Experiments find that Ni (P63/mmc, α, hcp) has a unit cell of a = 2.49 Å.
Experiment gives (NH4)5Fe3(SO4)6O(H2O)7 (carlsonite) a unit cell of a = 9.593 Å, b = 9.768 Å, c = 18.399 Å.
Experiments find that Th2Fe17 has a unit cell of a = 8.57 Å, c = 12.47 Å.
Experiment gives Nb5Si3 (P63/mcm, hexagonal, stabilized by carbon, nitrogen and boron) a unit cell of a = 7.521 Å, c = 5.238 Å.
Experiment gives InAs0.6Sb0.4 (cubic, melt-grown and zone refined) a unit cell of a = 6.25 Å.
Experiment gives Ag1.8Mn8O16 (I4/m, hollandite) a unit cell of a = 9.725 Å, c = 2.885 Å.
Experiment gives TiAs (P63/mmc, powder, TiAs type) a unit cell of a = 3.65 Å.
Experiments find that Ge (P43212, γ, tP12, metastable, recovered from high pressure, 298 K) has a unit cell of a = 5.93 Å, c = 6.98 Å.
Experiments find that Mg0.9445Ni0.0555O (Fm-3m, powder, rock salt (MgO type), high-surface-area powder, outgassed at 800 C, 293 K) has a unit cell of a = 4.209 Å.
Experiment gives TaNi3 (D0a) a unit cell of a = 5.122 Å, b = 4.235 Å, c = 4.522 Å.
Experiment gives Fe2TiO5 (pseudobrookite) a unit cell of a = 9.793 Å, b = 3.73 Å, c = 9.976 Å.
Experiment gives Nb3B4 (orthorhombic) a unit cell of a = 3.305 Å, b = 14.08 Å, c = 3.137 Å.